{"formula": "TmNi2Ge2 (CeAl2Ga2 type)", "source": "experimental", "unit cell": "a = 4 Å, c = 9.72 Å"}
{"formula": "TiSe2 (along c)", "source": "experimental", "unit cell": "c = 6 Å"}
{"formula": "Mg2Al4Si5O18 (α-cordierite (orthorhombic))", "source": "experimental", "unit cell": "a = 9.7 Å, b = 17.1 Å, c = 9.3 Å"}
{"formula": "KHSO4 (mercallite)", "source": "experimental", "unit cell": "a = 8.43 Å, b = 9.81 Å, c = 18.98 Å"}